Laboratory data

Measurements on AgBr (250 K) yield a thermal conductivity of 1.11 W/(m K).